Laboratory data

formula	optical gap (experimental) [eV]
As2Se3 (amorphous, film, extrapolated to 0 K, optical absorption, 0 K)	2.0
(Al0.4Ga0.6)2O3 (film, ε, direct gap assumed, mist-CVD film)	5.9
Ge0.07GaN (P63mc, film, 5e+17 carriers per cm³, wurtzite, direct, n-type, sputtered at 300 C, 120 W, UV-Vis absorption, 298 K)	3.05
CdO (film, approximate value)	2.5
ZnO (direct transition, undoped, UV-Vis absorption edge)	3.28
ZnO (P63mc, film, wurtzite, direct, undoped, sputtered at 500 C, optical absorption)	3.27
Sc2O3 (Ia-3, cubic, ultraviolet cutoff at 215 nm)	5.7
Al0.78In0.22N (film, Tb-doped, oxygen impurity, annealed at 660 C, optical transmission)	4.1
Si (P63/mmc, 4H)	1.2
CdS (film, cubic, layer in ZnSe/CdS bilayer film, optical absorption)	2.48
SiC (R3m, 15R, exciton energy gap, exciton binding energy not added, 4.2 K)	2.99
HgGa2Se4 (I-4, if absorption edge analysed as direct, unpolarized optical absorption)	1.95
LiNbO3 (direct, congruent composition)	3.6
YVO4 (absorption edge, approximate)	4.0
SnS (film, orthorhombic, direct, doped with 3% Sb, annealed at 573 K, 400 nm thick, Tauc plot, 298 K)	1.5
KBr (approximate one-photon absorption edge, at 20 to 80 K)	7.3